composition	unit cell (measured)
SnS2 (P-3m1, CdI2 type)	a = 3.643 Å
ZnS (cubic)	a = 5.409 Å
AlOOH (boehmite)	a = 3.69 Å, b = 12.2 Å, c = 2.86 Å
RbGaGe3O8 (high sanidine, 298 K)	a = 9.199 Å, b = 13.628 Å, c = 7.511 Å
PrFe12B6 (R-3m, SrNi12B6 type, metastable, alpha-Fe impurity, 201 K)	a = 9.602 Å, c = 7.554 Å
InCl (P213, cubic)	a = 12.368 Å
Ti0.45Ir0.55 (CuAuI type)	a = 4.09 Å, c = 3.52 Å
Nd6Ge2.5S14 (hexagonal)	a = 10.05 Å, c = 5.82 Å
NbTiAl3 (γ1, tetragonal)	a = 8.418 Å, c = 4.538 Å
Fe2Al9Si4O22(OH)2 (staurolite, 298 K)	a = 7.9 Å, b = 16.65 Å, c = 5.63 Å
LiZn(H2O)2(BP2O8)(H2O) (hexagonal)	c = 15.64 Å
NiSi2 (Fm-3m, fluorite)	a = 5.39 Å
Li3Hg (BiF3 type (D03))	a = 6.561 Å
Ba2Si3O8 (monoclinic)	b = 4.685 Å
Na0.42K0.92Cs0.11Ca1.54Sr0.12Ba0.01Si18.96Al4.86Fe0.02O48(H2O)12.56 (dachiardite)	a = 18.676 Å, b = 7.518 Å, c = 10.246 Å
ZnO (Fm-3m, rock salt, high-pressure phase, extrapolated to zero pressure, 298 K)	a = 4.27 Å